- Cu2(OH)3Cl (298 K): density (experimental) 3.75 g/cm³
- Pt0.826Rh0.174: density (experimental) 19.93 g/cm³
- (Bi2O3)(UO3)2(H2O)3 (uranosphaerite): density (experimental) 6.36 g/cm³
- LiZn0.5Ge1.5O4 (spinel): density (experimental) 5.11 g/cm³
- RbCuZnS2 (tetragonal, X-ray density): density (experimental) 4.34 g/cm³
- Lu3Al5O12 (Eu-doped scintillator): density (experimental) 6.73 g/cm³
- Li2Al2Si3O10 (P6222, high-quartz solid solution): density (experimental) 2.39 g/cm³
- Tm(IO3)3 (calculated X-ray density): density (experimental) 6.03 g/cm³